Experimental results

[experimental] Nb (polycrystal, for Mo, 1998 to 2455 K): activation energy of diffusion = 511 kJ/mol
[experimental] Cr0.819Ni0.181 (polycrystal, for Cr, 1423 to 1688 K): activation energy of diffusion = 259.6 kJ/mol
[experimental] Cr (for C, 873 to 1673 K): activation energy of diffusion = 142.3 kJ/mol
[experimental] Ti (α, for Co, along c, 871 to 1135 K): activation energy of diffusion = 126.1 kJ/mol
[experimental] Fe (Im-3m, polycrystal, α, paramagnetic, for Sn, 1073 to 1183 K): activation energy of diffusion = 221.9 kJ/mol
[experimental] Zn (for Zn, along c): activation energy of diffusion = 85 kJ/mol
[experimental] NaCl (for Na, 860 to 1070 K): activation energy of diffusion = 196 kJ/mol
[experimental] FeOOH (goethite, 3He, sample 114, for He): activation energy of diffusion = 178 kJ/mol
[experimental] Zr0.85Ca0.15O1.85 (Fm-3m, fluorite, metastable cubic phase, for O): activation energy of diffusion = 127 kJ/mol
[experimental] Au (for Pd, 973 to 1273 K): activation energy of diffusion = 195 kJ/mol
[experimental] Ag0.06Au0.94 (198Au tracer, for Au, 991 to 1283 K): activation energy of diffusion = 176.1 kJ/mol
[experimental] Mo (Im-3m, bcc, for O): activation energy of diffusion = 105 kJ/mol
[experimental] Ni (dilute, for Ti): activation energy of diffusion = 257 kJ/mol
[experimental] Fe (γ, for Mn, 1193 to 1553 K): activation energy of diffusion = 262 kJ/mol
[experimental] Mg2SiO4 (forsterite, in H2/H2O vapour, for O, 1573 to 1873 K): activation energy of diffusion = 292.9 kJ/mol
[experimental] Pb0.128Tl0.872 (for Pb, 480 to 504 K): activation energy of diffusion = 124.4 kJ/mol
[experimental] Mg1.8Fe0.2SiO4 (olivine, in H2/H2O, prefactor depends on oxygen pressure, for O, along [001], 1363 to 1773 K): activation energy of diffusion = 318 kJ/mol
[experimental] NiO (for Ni): activation energy of diffusion = 202 kJ/mol
[experimental] In (for Co, 383 to 423 K): activation energy of diffusion = 25.1 kJ/mol
[experimental] Cu (interdiffusion, dilute limit, for Ti, 973 to 1283 K): activation energy of diffusion = 196 kJ/mol
[experimental] Cu (for Te, 822 to 1214 K): activation energy of diffusion = 180.5 kJ/mol
[experimental] Co0.572Ga0.428 (polycrystal, for Co, 1193 to 1345 K): activation energy of diffusion = 275.9 kJ/mol
[experimental] U (γ, chemical diffusion, solid solution, for Sr, 1073 to 1273 K): activation energy of diffusion = 196.8 kJ/mol
[experimental] Al0.9995Si0.0005 (polycrystal, for Zn, 673 to 837 K): activation energy of diffusion = 118.2 kJ/mol
[experimental] NiO (for Ni): activation energy of diffusion = 245 kJ/mol
[experimental] Mg2SiO4 (Pnma, forsterite, 18O tracer, for O, 1548 to 1898 K): activation energy of diffusion = 372 kJ/mol
[experimental] Fe (polycrystal, γ, for Fe, 1443 to 1634 K): activation energy of diffusion = 284.12 kJ/mol
[experimental] Nb (below 223 K, for H): activation energy of diffusion = 6.56 kJ/mol
[experimental] Fe0.482Cr0.518 (for Fe, 1273 to 1473 K): activation energy of diffusion = 287.6 kJ/mol
[experimental] Ti (β, chemical diffusion, 0-10 at% Mo, for Mo, 1173 to 1573 K): activation energy of diffusion = 138.7 kJ/mol
[experimental] Cu (for Cd, 983 to 1309 K): activation energy of diffusion = 194 kJ/mol
[experimental] UO2 (for Kr, 1373 to 1873 K): activation energy of diffusion = 318.2 kJ/mol